[measured] U(PO4)(OH)(H2O)2.5 (at 589 nm, vyacheslavite, middle principal value): refractive index = 1.728
[measured] Ag3AsS3 (at 589 nm, proustite, greatest principal value): refractive index = 3.088
[measured] Ca7(SiO4)3F1.4(OH)0.6 (Pnma, at 589 nm, fluorchegemite, middle principal value): refractive index = 1.615
[measured] Ca2.03Al1.80Fe1.13Mn0.02Si3.03O12(OH) (at 589 nm, epidote, natural, middle principal value): refractive index = 1.768